Values from experiment

As measured, AlSb (298 K) is found to have a zone-centre LO phonon of 340 cm⁻¹. KCl (Fm-3m, NaCl type) was studied experimentally, and its zone-centre LO phonon equals 205 cm⁻¹. ZnS (film, cubic, epitaxial film on SiC/Si(111)) was studied experimentally, and its zone-centre LO phonon equals 351 cm⁻¹. AlN (P63mc, wurtzite, A1, unstrained) was studied experimentally, and its zone-centre LO phonon equals 889 cm⁻¹. GaAs (heavily Si-doped n-type, unscreened LO mode from surface depletion layer, 300 K) was studied experimentally, and its zone-centre LO phonon equals 292 cm⁻¹. As measured, In0.3Ga0.7As (film, GaAs-like mode, carbon-doped p-type, relaxed layer on GaAs, 298 K) is found to have a zone-centre LO phonon of 282 cm⁻¹. GaN (P63mc, wurtzite, E1) was studied experimentally, and its zone-centre LO phonon equals 746 cm⁻¹. As measured, Ga0.47In0.53As (GaAs-like mode) is found to have a zone-centre LO phonon of 273 cm⁻¹. Cd0.204Hg0.796Te (HgTe-like mode, approximate) was studied experimentally, and its zone-centre LO phonon equals 138 cm⁻¹. ZnS (F-43m, zincblende, 298 K) was studied experimentally, and its zone-centre LO phonon equals 350 cm⁻¹. As measured, SiC (F-43m, 3C, 298 K) is found to have a zone-centre LO phonon of 972 cm⁻¹.